Laboratory data

Task: give the experimental result for Sr (Im-3m, bcc, for Sr-Sr).
Answer: bond length 4.2 Å

Q: What bond length has been measured for Mn2TaO3 (P6/mmm, powder, hexagonal, for Ta-O)?
A: 2.66 Å.

Task: give the experimental result for KZrF5(H2O) (P21/c, for Zr-O).
Answer: bond length 2.3 Å

Task: give the experimental result for SrZrO3 (perovskite, for Sr-O).
Answer: bond length 2.87 Å